Reported measurements

YFe2 (crystalline, not amorphous) by measurement -> magnetic order ferromagnetic
Cs2CrCl4 (K2NiF4 type) by measurement -> magnetic order ferromagnetic
Y2Ru2O7 (Fd-3m, pyrochlore, glassy character) by measurement -> magnetic order antiferromagnetic
BiFeO3 (film, rhombohedral perovskite, G-type with spiral spin structure) by measurement -> magnetic order antiferromagnetic
Mn3Ge2 by measurement -> magnetic order antiferromagnetic
CeAl (orthorhombic, metamagnet with ++-- alternation) by measurement -> magnetic order antiferromagnetic
K2Mn0.972Fe0.028F4 by measurement -> magnetic order antiferromagnetic
Pd0.9Fe0.1 by measurement -> magnetic order ferromagnetic
NdRu4P12 (polycrystal, filled skutterudite) by measurement -> magnetic order ferromagnetic
FeCl2(H2O)2 (C2/m) by measurement -> magnetic order antiferromagnetic
Mn0.9Fe0.1Te2 (Pa-3, powder, pyrite) by measurement -> magnetic order antiferromagnetic
Ba2NiReO6 (P3m1, powder, six-layer hexagonal) by measurement -> magnetic order antiferromagnetic
MnS (α (NaCl type)) by measurement -> magnetic order antiferromagnetic
KFe4Sb12 (filled skutterudite, weak itinerant) by measurement -> magnetic order ferromagnetic
YFeO3 (noncollinear, weak ferromagnetism along c) by measurement -> magnetic order antiferromagnetic
BaMnF4 by measurement -> magnetic order antiferromagnetic